Task: give the experimental result for NiF2 (at 589 nm, along c).
Answer: refractive index 1.6

Q: What refractive index has been measured for KMg3AlSi3O10F2 (at 589 nm, fluorophlogopite, synthetic mica, least principal value)?
A: 1.5.

Q: What refractive index has been measured for (NH4)2H2P2O7 (P21/c, at 589 nm, γ, monoclinic, least principal value)?
A: 1.5.

Task: give the experimental result for MgMnF4 (at 589 nm, middle principal value).
Answer: refractive index 1.4

Q: What refractive index has been measured for K2SO4 (at 589 nm, anisotropic crystal)?
A: 1.5.

Task: give the experimental result for Cr2O3 (at 589 nm).
Answer: refractive index 2.5

Q: What refractive index has been measured for CdS (P63mc, at 630 nm, wurtzite, along c)?
A: 2.5.

Task: give the experimental result for ZrSiO4 (at 589 nm, zircon, high-type zircon, along c).
Answer: refractive index 2

Q: What refractive index has been measured for NaF (Fm-3m, n infinity, electronic long-wavelength limit)?
A: 1.3.

Q: What refractive index has been measured for Mg6Fe(OH)13CO3(H2O)4 (at 589 nm, brugnatellite, along c)?
A: 1.5.

Q: What refractive index has been measured for ZnSe (film, vapour-deposited film, visible light near 500 nm)?
A: 2.6.

Task: give the experimental result for (NH4)2MnF5 (at 486 nm, least principal value).
Answer: refractive index 1.5

Task: give the experimental result for SiO2 (at 589 nm, low cristobalite, mean of principal indices).
Answer: refractive index 1.5

Task: give the experimental result for AgCl (at 5000 nm).
Answer: refractive index 2

Q: What refractive index has been measured for CaAl2Si7O18(H2O)7 (at 589 nm, stilbite, single value)?
A: 1.5.

Task: give the experimental result for NaAlSiO4 (at 589 nm, nephelite, in the basal plane).
Answer: refractive index 1.5

Task: give the experimental result for LaF3 (film, at 550 nm, substrate at 30 C).
Answer: refractive index 1.6

Task: give the experimental result for (NH4)2UO2(SO4)2(H2O)2 (P21/c, middle principal value).
Answer: refractive index 1.5

Task: give the experimental result for CdGeAs2 (amorphous, zero-frequency limit, electronic part only, 298 K).
Answer: refractive index 3.8

Task: give the experimental result for Na4Al4Si6O20(H2O)3 (at 589 nm, analcite, synthetic, hydrothermal, isotropic).
Answer: refractive index 1.5

Q: What refractive index has been measured for MgFe2O4 (Fd-3m, at 589 nm, spinel)?
A: 2.4.

Q: What refractive index has been measured for NaAlAsO4F (at 589 nm, middle principal value)?
A: 1.7.

Task: give the experimental result for B2O3 (at 589 nm, hexagonal).
Answer: refractive index 1.6

Task: give the experimental result for MgAl2O4 (Fd-3m, spinel, red or pink natural stone).
Answer: refractive index 1.7

Q: What refractive index has been measured for YVO4 (I41/amd, zircon, Nd-doped laser crystal, in the basal plane)?
A: 2.

Task: give the experimental result for Gd2(MoO4)3 (at 532.1 nm, least principal value).
Answer: refractive index 1.9

Q: What refractive index has been measured for KAlSi3O8 (at 589 nm, sanidine, greatest principal value)?
A: 1.5.

Task: give the experimental result for SiO2 (amorphous, at 486.1 nm, fused silica Corning 7940).
Answer: refractive index 1.5

Q: What refractive index has been measured for BeO (at 589 nm, single value)?
A: 1.7.

Task: give the experimental result for (NH4)2O(B2O3)5(H2O)5 (at 589 nm, larderellite, single tabulated index).
Answer: refractive index 1.5

Q: What refractive index has been measured for Ca6Si6O17(OH)2 (at 589 nm, xonotlite, greatest principal value)?
A: 1.6.

Q: What refractive index has been measured for Cs2Mn(SO4)2(H2O)6 (at 434 nm, least principal value)?
A: 1.5.